compound, source, unit cell
"EuNi4B (P6/mmm, 298 K)", measured, "a = 4.989 Å, c = 6.947 Å"
"SrCu2Si2 (I4/mmm, ThCr2Si2 type)", measured, "a = 4.2 Å, c = 10 Å"
BaSnO3 (perovskite), measured, a = 4.117 Å
Ni5.45GeTe2 (tetragonal), measured, a = 3.686 Å
Li0.35Zn0.2Ni0.1Fe2.35O4 (spinel), measured, a = 8.408 Å
TlMnCl3 (tetragonal perovskite), measured, "a = 5.02 Å, c = 5.04 Å"
SmRhO3 (orthorhombic), measured, "a = 5.323 Å, b = 5.757 Å, c = 7.708 Å"
Be4Si2O7(OH)2 (bertrandite), measured, "a = 15.22 Å, b = 8.69 Å, c = 4.54 Å"
"DyCo3B2 (P6/mmm, 298 K)", measured, a = 5.028 Å
"ZnO (P63mc, wurtzite, strain-free)", measured, c = 5.204 Å
HfS3 (ZrSe3 type), measured, "a = 5.09 Å, b = 3.59 Å, c = 8.96 Å"
"Ho (P63/mmc, hcp, along a)", measured, a = 3.578 Å